Reported measurements

| formula | valence band width [eV], measured |
|---|---|
| NaCl (full width at half maximum) | 2.2 |
| KCl (Fm-3m, NaCl structure) | 2.3 |
| Al2O3 (γ, width at half maximum) | 9.1 |
| KF | 3 |
| RbCl (Fm-3m, NaCl structure) | 1.6 |
| GaAs (Γ1 valence band bottom to band top) | 12.9 |
| GaAs (F-43m, zincblende, bottom edge of valence-band spectrum, uncorrected for broadening) | 14.4 |
| Ge (Γ1 to spin-orbit-averaged valence band top, 300 K) | 13 |